By experiment, one obtains for BeI2 (298 K) a standard entropy of 28.8 cal/(mol K).

By experiment, one obtains for In(OH)3 (298 K) a standard entropy of 25 cal/(mol K).

By experiment, one obtains for HgTe (298 K) a standard entropy of 27 cal/(mol K).

By experiment, one obtains for CaS (oldhamite, 298.15 K) a standard entropy of 13.54 cal/(mol K).

Measurements on Fe0.95O (wüstite, 298 K) yield a standard entropy of 13.76 cal/(mol K).

By experiment, one obtains for Al (Fm-3m, fcc) a standard entropy of 6.789 cal/(mol K).

Measurements on Ba(BrO3)2(H2O) (298 K) yield a standard entropy of 69.9 cal/(mol K).

Measurements on LiF (298 K) yield a standard entropy of 8.52 cal/(mol K).

By experiment, one obtains for AgI (iodyrite, 298.15 K) a standard entropy of 27.6 cal/(mol K).

Measurements on PbS (Fm-3m, NaCl type, 298 K) yield a standard entropy of 21.83 cal/(mol K).

By experiment, one obtains for OsO4 (monoclinic, yellow, 298 K) a standard entropy of 32.7 cal/(mol K).

Measurements on GdCl3 (S(298.15 K) - S(0), 298.15 K) yield a standard entropy of 36.19 cal/(mol K).